Values from experiment

Experiment gives NiTe2 (P-3m1, C6) a unit cell of a = 3.86 Å, c = 5.28 Å.
Experiment gives Mg5Ga2 (D8g) a unit cell of a = 13.72 Å, b = 7.02 Å, c = 6.02 Å.